Experimental results

Y2Fe17 by measurement -> Curie temperature 310 K
Ba2FeUO6 (Fm-3m) by measurement -> Curie temperature 120 K
Fe5Sn3 (γ3) by measurement -> Curie temperature 632 K
CePt3B (P4mm, polycrystal, approximate; weak ferromagnetic transition below the Néel temperature) by measurement -> Curie temperature 6 K
Pd0.973Ni0.027 (approximate) by measurement -> Curie temperature 5 K
La0.7Ca0.3MnO3 by measurement -> Curie temperature 220 K
Gd0.7Dy0.3 by measurement -> Curie temperature 254 K
Ni (Fm-3m, fcc) by measurement -> Curie temperature 633 K
NiTiF6(H2O)6 by measurement -> Curie temperature 0.14 K
Nd2Mo2O7 (Fd-3m, pyrochlore) by measurement -> Curie temperature 97 K
Pr0.4Nd0.6Al2 (in a field of 19 kOe) by measurement -> Curie temperature 64 K
SmCo4B (P6/mmm) by measurement -> Curie temperature 500 K
Mn0.80PS3(NH4)0.4(H2O) (ferrimagnetic hydrated intercalate of MnPS3) by measurement -> Curie temperature 15 K
Er1.6Pr0.4Co13Fe4 (P63/mmc, Th2Ni17 type) by measurement -> Curie temperature 1180 K
La0.67Sr0.33MnO3 (film, ultrathin insulating film under 10 unit cells on SrTiO3 (110), approximate) by measurement -> Curie temperature 560 K
EuFe4As12 (filled skutterudite) by measurement -> Curie temperature 152 K